ZrO2 (film, approximate value, reactively deposited film) was studied experimentally, and its static permittivity equals 11.5.